Laboratory data

## Co (at absolute zero)
Experimental results
saturation moment per atom: 1.72 μB

## Lu2Fe14C
Experimental results
saturation moment per atom: 1.62 μB